Laboratory data

Researchers measured Bi (average over temperature range, calorimetric) and found that its Debye temperature is 111 K.
Researchers measured La2Ba(MnO3)3 (approximate value) and found that its Debye temperature is 400 K.
When Ti0.75Nb0.25 (calorimetric) is measured, the Debye temperature is 252 K.
Researchers measured BN (F-43m, cubic) and found that its Debye temperature is 1900 K.
Researchers measured KBr (Fm-3m, NaCl structure, from room-temperature elastic constants, elastic, 298 K) and found that its Debye temperature is 172 K.
When Ir (from low-temperature heat capacity, calorimetric) is measured, the Debye temperature is 420 K.
Researchers measured Mg2SiO4 (forsterite, calorimetric) and found that its Debye temperature is 768 K.
Researchers measured CaVO3 and found that its Debye temperature is 368 K.
Researchers measured K (resistivity corrected to constant density, from data between one third of the Debye temperature and the Debye temperature, resistivity) and found that its Debye temperature is 110 K.
When Fe (powder, α, diffraction, 286 to 1190 K) is measured, the Debye temperature is 389 K.
Researchers measured KCl (calorimetric, 23 to 550 K) and found that its Debye temperature is 230 K.
When Cu is measured, the Debye temperature is 308 K.
Researchers measured Ge (low-temperature value) and found that its Debye temperature is 374 K.
Researchers measured Fe90Zr10 (amorphous, calorimetric) and found that its Debye temperature is 318 K.
When Ho (used for Debye-Waller correction, 77 K) is measured, the Debye temperature is 192 K.
When Ru (approximate value) is measured, the Debye temperature is 400 K.
When Ag (low-temperature limit T to 0, calorimetric) is measured, the Debye temperature is 225 K.
When Pb (fitted to specific heat curve, calorimetric) is measured, the Debye temperature is 95 K.
When Ag (low-temperature value, T < theta/100, calorimetric) is measured, the Debye temperature is 226 K.
Researchers measured Ce2C3 and found that its Debye temperature is 199 K.
When Ba8Ag5Ge41 is measured, the Debye temperature is 263 K.
When Mg (from low-temperature heat capacity fit, calorimetric) is measured, the Debye temperature is 403 K.
Researchers measured Cu (mean value fitted over temperature range, calorimetric, 14 to 773 K) and found that its Debye temperature is 315 K.
Researchers measured Kr (solid, low-temperature limit, calorimetric) and found that its Debye temperature is 72 K.